Task: give the experimental result for EuH(SeO4)2 (mean, O coordinated by one metal atom, not H-bonded, for Se-O).
Answer: bond length 1.613 Å

Task: give the experimental result for Ba2BiYO6 (Fm-3m, ordered perovskite, for Bi-O).
Answer: bond length 2.1 Å

Q: What bond length has been measured for Eu3SiO5 (Sr3SiO5 type, mean over 10-coordinated Eu site, for Eu-O)?
A: 2.83 Å.

Q: What bond length has been measured for Cu3(SO3)2(H2O)2 (monovalent Cu site, for Cu-S)?
A: 2.14 Å.

Q: What bond length has been measured for BaSrFe4O8 (P-31m, powder, BaCaFe4O8 type, for Fe-O)?
A: 1.83 Å.

Task: give the experimental result for Na3KAl4Si4O16 (nepheline, nine-fold coordinated site, for K-O).
Answer: bond length 2.9 Å

Q: What bond length has been measured for BaSO4 (Pnma, baryte, mean over sulphate tetrahedron, for S-O)?
A: 1.472 Å.

Q: What bond length has been measured for Pu0.967Ga0.033 (delta, fcc, 1 wt.% Ga, average first shell, highly disordered, for Pu-Pu, 80 K)?
A: 3.29 Å.

Q: What bond length has been measured for K2CuCl4(H2O)2 (P42/mnm, for Cu-O)?
A: 1.971 Å.

Task: give the experimental result for Sr2MnGaO5.46 (Cmmm, powder, orthorhombic, short apical bond, split Ga site in disordered structure, for Ga-O).
Answer: bond length 1.809 Å

Q: What bond length has been measured for Cu0.92Ti2S4 (Fd-3m, spinel, for Ti-S)?
A: 2.44 Å.

Q: What bond length has been measured for CdBr2 (for Cd-Br)?
A: 2.76 Å.

Q: What bond length has been measured for NbPSe (Immm, powder, for Nb-Nb)?
A: 2.93 Å.

Q: What bond length has been measured for Ta6Cl14(H2O)7 (within Ta6 octahedron, for Ta-Ta)?
A: 2.96 Å.

Task: give the experimental result for HgS (tetrahedrally bonded semiconducting form, for Hg-S).
Answer: bond length 2.534 Å

Q: What bond length has been measured for Na2Fe(SO4)2(OH)(H2O) (metasideronatrite, mean over FeO6 octahedron, for Fe-O)?
A: 2.008 Å.

Task: give the experimental result for SrSO4 (celestite, average over the 12 M-O bonds of the polyhedron, for Sr-O).
Answer: bond length 2.831 Å

Task: give the experimental result for PbBi2S4 (galenobismuthite, shortest of several Bi-S distances, for Bi-S).
Answer: bond length 2.63 Å

Q: What bond length has been measured for Br2 (solid, intramolecular bond in the solid, for Br-Br, 80 K)?
A: 2.294 Å.

Task: give the experimental result for YFe2O4 (R-3m, YbFe2O4 type, shortest Fe-O, to apical O(1), for Fe-O).
Answer: bond length 1.934 Å

Task: give the experimental result for In2S3 (β, tetragonal defect spinel type, tetrahedral In, one of two distances, for In-S).
Answer: bond length 2.48 Å

Q: What bond length has been measured for Cu3.39Fe0.61S4 (P-3m1, nukundamite, within S2 pairs, for S-S)?
A: 2.06 Å.

Q: What bond length has been measured for AlMoB (AlMoB type, oC12, for B-B)?
A: 1.83 Å.

Q: What bond length has been measured for In2CdS4 (Fd-3m, spinel, for In-S)?
A: 2.6 Å.

Task: give the experimental result for NbSe3 (P21/m, NbSe3 type, monoclinic, Nb II-Se(4), prism base, for Nb-Se).
Answer: bond length 2.629 Å

Task: give the experimental result for Al2O3 (R-3c, sapphire, three shorter bonds of the octahedron, for Al-O).
Answer: bond length 1.858 Å

Task: give the experimental result for Nb3Br8 (R-3m, β, shortest of three Nb-Br distances, for Nb-Br).
Answer: bond length 2.56 Å

Q: What bond length has been measured for K3Mn(NO)(CN)5 (within nitrosyl ligand, for N-O)?
A: 1.21 Å.

Q: What bond length has been measured for BaFe12O19 (M-type hexaferrite, Fe 2b site to O1, shorter of two distances, for Fe-O)?
A: 2.128 Å.

Task: give the experimental result for Cs3Nb2Br9 (Cs3Cr2Cl9 type, metal-metal distance within Nb2X9 dimer, for Nb-Nb).
Answer: bond length 2.77 Å

Task: give the experimental result for U (orthorhombic, for U-U).
Answer: bond length 2.754 Å

Q: What bond length has been measured for GdFe2 (Laves phase, for Gd-Fe)?
A: 3.06 Å.